Measured properties

compound & method & density [g/cm³] \\
\hline
Na2Si2O5 & experiment & 2.496 \\
PbF2 (given as relative density) & experiment & 8.2 \\
C (diamond, natural diamond, specific gravity) & experiment & 3.5 \\
MgO (Fm-3m, periclase, specific gravity of mineral) & experiment & 3.58 \\